Values from experiment

Task: give the experimental result for Al0.9889Mg0.0111 (polycrystal, for Zn, 688 to 848 K).
Answer: activation energy of diffusion 121.5 kJ/mol

Q: What activation energy of diffusion has been measured for NiAl (β, 63Ni tracer, stoichiometric, for Ni)?
A: 307 kJ/mol.